When CrB2 (298 K) is measured, the formation enthalpy is -125.4 kJ/mol.

When MgAl2O4 (298 K) is measured, the formation enthalpy is -2299.9 kJ/mol.

Researchers measured CaAl4O7 (298 K) and found that its formation enthalpy is -4023.8 kJ/mol.

Researchers measured CuP2 (CuP2 type, from red phosphorus) and found that its formation enthalpy is -83.7 kJ/mol.

When Co(NH3)6Cl3 (monoclinic) is measured, the formation enthalpy is -1132 kJ/mol.

Researchers measured CuSe (298 K) and found that its formation enthalpy is -39.5 kJ/mol.

When CuTlS (298 K) is measured, the formation enthalpy is -82.1 kJ/mol.

When SiO2 (quartz, 298 K) is measured, the formation enthalpy is -911.5 kJ/mol.

When CrN (298 K) is measured, the formation enthalpy is -123.4 kJ/mol.

When Tc2O7 is measured, the formation enthalpy is -1117 kJ/mol.

When NaOH (α) is measured, the formation enthalpy is -422.46 kJ/mol.

Researchers measured AlPO4 (berlinite, 298.15 K) and found that its formation enthalpy is -1733.4 kJ/mol.

Researchers measured Mg7Si8O22(OH)2 (cummingtonite, 298 K) and found that its formation enthalpy is -12076 kJ/mol.

Researchers measured ZrI4 (298 K) and found that its formation enthalpy is -484.93 kJ/mol.

Researchers measured Ni3Sn2 (298 K) and found that its formation enthalpy is -156 kJ/mol.

When Ca2Al2(OH)10(H2O)2.5 (298 K) is measured, the formation enthalpy is -5277.6 kJ/mol.